Measured properties

In the laboratory, Sb2S3 (Pnma, orthorhombic, 293 K) shows a density of 4.61 g/cm³.